Experimental results

Measurements on Gd (hexagonal single-crystal coefficient lambda(gamma,2), 0 K value, in the basal plane, 0 K) yield a saturation magnetostriction of 110 10⁻⁶.
Measurements on Tb3Fe5O12 (Ia-3d, garnet, in a field of 2000 kA/m, along [100], 4.2 K) yield a saturation magnetostriction of 1200 10⁻⁶.
Measurements on Fe0.870Si0.130 (7 wt% Si, along [100]) yield a saturation magnetostriction of -5 10⁻⁶.
Measurements on Ni0.3Zn0.45Fe2.25O4 (along [111], 293 K) yield a saturation magnetostriction of 11 10⁻⁶.
By experiment, one obtains for Fe (Im-3m, bcc, along [111], 298 K) a saturation magnetostriction of -19 10⁻⁶.
By experiment, one obtains for Ni0.720Fe0.280 (73 wt% Ni, quenched, along [111]) a saturation magnetostriction of 14 10⁻⁶.
Measurements on Co0.4Fe0.6 (along [100]) yield a saturation magnetostriction of 147 10⁻⁶.
Measurements on Bi0.5Ca2.5Fe3.75V1.25O12 (garnet, along [111], 77 K) yield a saturation magnetostriction of -2.5 10⁻⁶.
Measurements on Co90Zr9Cr1 (film) yield a saturation magnetostriction of 0.26 10⁻⁶.
By experiment, one obtains for FeCo (Im-3m, bcc, along [100]) a saturation magnetostriction of 150 10⁻⁶.
By experiment, one obtains for Fe0.938Si0.062 (3.2 wt% Si, grain-oriented alloy, along [111]) a saturation magnetostriction of -4 10⁻⁶.
By experiment, one obtains for Eu3Fe5O12 (garnet, along [100], 298 K) a saturation magnetostriction of 21 10⁻⁶.